compound & method & linear thermal expansion coefficient [10⁻⁶/K] \\
\hline
Pb (sand cast, 296 K) & experiment & 29 \\
FeTiO3 (R-3, ilmenite, mean, heating to 1050 C, along c) & experiment & 9.6 \\
SiO2 (tridymite, mean linear, 293 to 373 K) & experiment & 17.5 \\
WB (ceramic) & experiment & 6.9 \\
Co (electrodeposited, 273 to 1173 K) & experiment & 14.5 \\
Te (A8, 313 K) & experiment & 16.8 \\
InSb (73 K) & experiment & 1.1 \\
Ni0.749Al0.225Cr0.026 (alloy prepared from pure metals, 973 K) & experiment & 16.27 \\
Al2O3 (ceramic, 99.9 wt% pure, 298 to 473 K) & experiment & 6.5 \\
AgCuSe (orthorhombic, along c, 295 to 473 K) & experiment & 17.26 \\
Al6Si2O13 (mullite, 298 to 1773 K) & experiment & 5.62 \\
Si (Fd-3m, diamond cubic, 298 K) & experiment & 2.6 \\
Rh (polycrystal, 273 to 1773 K) & experiment & 12.1 \\
La0.7Sr0.3MnO3 (ceramic, cubic, porous sintered body, 1173 K) & experiment & 13.74 \\
SiO2 (β2 tridymite, mean from room temperature, includes phase transitions, 298 to 436 K) & experiment & 31.9 \\
V (bcc, 296 to 1373 K) & experiment & 10.87 \\
Sc2(WO4)3 (orthorhombic, along a, 293 to 1073 K) & experiment & -6.3 \\
SiO2 (amorphous, approximate, fused quartz substrate, 373 to 673 K) & experiment & 0.5 \\
ZnSe (polycrystal, standard CVD) & experiment & 7.57 \\
LiTaO3 (above Curie temperature, along c) & experiment & 5.7 \\
Al2O3 (R-3c, α, single-crystal fibre, mean up to 1000 C) & experiment & 9 \\
Pt (373 K) & experiment & 9.13 \\
Hg (solid, in the basal plane) & experiment & 38 \\
C (Fd-3m, diamond, 373 K) & experiment & 1.5 \\
Nb (293 to 473 K) & experiment & 7.19 \\
Ag (20 K) & experiment & 1.4 \\
V (Im-3m, bcc, 295 K) & experiment & 8 \\
Pu (average over crystal axes, 200 K) & experiment & 39.5 \\
Ti4O7 & experiment & 8 \\
UN (700 K) & experiment & 8.4 \\
SiO2 (β-cristobalite) & experiment & 3.1 \\
SiO2 (amorphous, quartz fibre) & experiment & 0.54 \\